Experimental results

By experiment, one obtains for LiH3(SeO3)2 (optical absorption edge, 293 K) an optical gap of 4.9 eV.

By experiment, one obtains for ZnO (film, hexagonal, direct transition, pulsed laser deposited, annealed at 373 K, Tauc plot) an optical gap of 3.2 eV.

By experiment, one obtains for CuGaO2 (film, delafossite, direct allowed, approximate, optical transmission, 298 K) an optical gap of 3.6 eV.

Measurements on MoSe2 (film, polycrystalline, electrosynthesised) yield an optical gap of 1.17 eV.

By experiment, one obtains for C60 (film, fullerite, as deposited, largely amorphous, PDS) an optical gap of 1.66 eV.

By experiment, one obtains for CdO (Fm-3m, film, rock salt, n-type) an optical gap of 2.2 eV.

By experiment, one obtains for Li0.64V2O5 (film, indirect, polycrystalline, 5 nm grains, optical absorption extrapolation) an optical gap of 2.91 eV.

By experiment, one obtains for ZnO (film, approximate, optical absorption edge) an optical gap of 3.2 eV.

By experiment, one obtains for ZnO (film, Al-doped, sputtered in Ar at 150 C, Tauc plot, 298 K) an optical gap of 3.27 eV.

By experiment, one obtains for CdS (film, chemical bath deposited) an optical gap of 2.43 eV.

Measurements on CsVO3 (Pbcm, powder, indirect, Tauc plot) yield an optical gap of 3.37 eV.

Measurements on Cu2O (powder, UV-Vis diffuse reflectance) yield an optical gap of 2.17 eV.

By experiment, one obtains for AlSb (300 K) an optical gap of 1.5 eV.

Measurements on As2Se3 (amorphous, film, obliquely deposited, annealed at 160 C, fit exponent n = 0.58, optical absorption) yield an optical gap of 1.8 eV.

By experiment, one obtains for ZnO (direct transitions, melt-grown Bridgman crystal annealed in air, may be lowered by excitonic absorption, optical absorption, 298 K) an optical gap of 3.18 eV.

By experiment, one obtains for SnO2 (undoped) an optical gap of 3.7 eV.

By experiment, one obtains for NiCr2O4 (Fd-3m, ceramic, spinel, UV-Vis absorption, 298 K) an optical gap of 1.8 eV.

By experiment, one obtains for IrSe2 (Pnma, polycrystal, orthorhombic, p-type, approximate value) an optical gap of 1.0 eV.

Measurements on Dy2O3 yield an optical gap of 5.0 eV.

Measurements on GeSb4Te7 (amorphous, film, optical transmission) yield an optical gap of 0.5 eV.

By experiment, one obtains for CuGaO2 (film, delafossite, p-type, epitaxial, approximate) an optical gap of 3.6 eV.

Measurements on Cd0.78Zn0.22O (film, approximate value, MBE-grown film, optical transmission) yield an optical gap of 2.08 eV.

Measurements on LiNbO3 (film, direct transition, polycrystalline film grown in Ar(90%)+O2(10%), optical absorption) yield an optical gap of 4.0 eV.

By experiment, one obtains for CdO (film, direct, chemical bath deposited, annealed at 473 K, Tauc plot) an optical gap of 2.03 eV.